Experimental results

| formula | heat of fusion [kJ/mol], lab-measured |
|---|---|
| SiO2 | 8.2 |
| Co | 16 |
| Tm (hP) | 16.84 |
| Li2TiO3 | 110.04 |
| Cs2SO4 | 36 |
| Mg2Si (Fm-3m, C1) | 85.8 |
| ZrF4 | 64.2 |
| S (β-monoclinic, to equilibrium liquid) | 1.72 |
| Ta | 33.7 |
| FeCl2 (hexagonal) | 43 |
| N2 (solid) | 0.724 |
| K2SO4 | 36.64 |